Laboratory data

compound & method & unit cell \\
\hline
Fe (Im-3m, α, bcc, 861 K) & experiment & a = 2.889 Å \\
BaTiO3 (ceramic, tetragonal, hydrogen-reduced; same as nonreduced ceramic, 298 K) & experiment & a = 3.991 Å, c = 4.03 Å \\
Mn3Al2(SiO4)3 (spessartine) & experiment & a = 11.62 Å \\
Cu2CdSiTe4 (tetragonal) & experiment & c = 11.802 Å \\
PbTe (Fm-3m, rock-salt, 298 K) & experiment & a = 6.46 Å \\
GeTe (rhombohedral) & experiment & a = 4.17 Å, c = 10.71 Å \\
Mg4Si6O15(OH)2(H2O)6 (sepiolite) & experiment & b = 26.96 Å \\
CuSiO2(OH)2 (R-3, dioptase) & experiment & a = 14.66 Å, c = 7.83 Å \\
Er2(SO4)3 (orthorhombic) & experiment & a = 12.442 Å, b = 9.001 Å, c = 9.837 Å \\
Zn3O(SO4)2 (formed by heating natural sphalerite in air, 948 K) & experiment & a = 7.912 Å, b = 6.79 Å, c = 7.92 Å \\
ScAlMgO4 & experiment & a = 3.246 Å, c = 25.195 Å \\
Li4SiO4 (Γ (triclinic)) & experiment & a = 7.519 Å, b = 5.648 Å, c = 5.031 Å \\
HgBa2Ca2Cu3O8 (tetragonal Hg-1223) & experiment & a = 3.85 Å, c = 15.78 Å \\
Ba2CuO3.1 (tetragonal, 1108 K) & experiment & a = 4.032 Å, c = 13.03 Å \\
P (black, orthorhombic (A16), 298 K) & experiment & a = 3.32 Å, b = 4.39 Å, c = 10.52 Å \\
PtNi (P4/mmm, L1_0, 298 K) & experiment & a = 3.823 Å, c = 3.589 Å \\
Si (XRD internal standard) & experiment & a = 5.431 Å \\
Ni10P3Sn5 (Ni10P3Sn5 type, triclinic, annealed at 700 °C, in Ni-P-Sn multiphase sample) & experiment & a = 6.47 Å \\
CaMg3(Al5Mg)(BO3)3Si6O18(OH)4 (R3m, uvite) & experiment & a = 15.881 Å, c = 7.17 Å \\
FeAl2O4 (Fd-3m, H1_1 (spinel type)) & experiment & a = 8.12 Å \\
K2NbF7 (orthorhombic cell) & experiment & a = 5.85 Å, b = 12.67 Å \\
Cu2SiS3 (tetragonal, low-temperature modification) & experiment & a = 5.29 Å, c = 10.156 Å \\
CaCO3 (P63/mmc, vaterite, hexagonal subcell, Z = 2) & experiment & a = 4.13 Å, c = 8.49 Å \\
GaAs (873 K) & experiment & a = 5.675 Å \\
Ba0.6Sr0.4TiO3 (Pm-3m, ceramic, cubic perovskite, 298 K) & experiment & a = 3.961 Å \\
MnS (P63mc, γ, wurtzite) & experiment & a = 3.983 Å, c = 6.45 Å \\
Ho2ZrS5 (orthorhombic) & experiment & a = 11.478 Å, b = 7.211 Å, c = 7.715 Å \\
La0.667TiO2.970 (orthorhombic A-site-deficient perovskite) & experiment & a = 3.879 Å, b = 3.867 Å, c = 7.787 Å \\
Na2Mg4Al30O50 (β'''-alumina, idealised composition) & experiment & a = 5.62 Å, c = 31.8 Å \\
Bi2Se3 (R-3m, C33) & experiment & a = 4.129 Å, c = 28.6 Å \\
SiO2 (γ-tridymite (orthorhombic)) & experiment & a = 8.74 Å, b = 5.04 Å, c = 8.24 Å \\
Mn3(OH)2(B(OH)4)(PO4) (seamanite) & experiment & a = 7.811 Å, b = 15.114 Å, c = 6.691 Å \\